{"formula": "CaP4O11 (at 589 nm, greatest principal value)", "source": "measured", "refractive index": 1.499}
{"formula": "CaFeSi2O6 (at 589 nm, hedenbergite, middle principal value)", "source": "measured", "refractive index": 1.725}
{"formula": "Na2B4O7(H2O)10 (at 589 nm, borax, greatest principal value)", "source": "measured", "refractive index": 1.4712}
{"formula": "Y3Al5O12 (Ia-3d, at 1380 nm, garnet)", "source": "measured", "refractive index": 1.81}
{"formula": "Cr (at 579 nm, bcc)", "source": "measured", "refractive index": 2.97}
{"formula": "BeO (bromellite, birefringent)", "source": "measured", "refractive index": 1.728}
{"formula": "TiO2 (film, visible)", "source": "measured", "refractive index": 2.57}
{"formula": "BaZnF4 (at 589 nm, greatest principal value)", "source": "measured", "refractive index": 1.5214}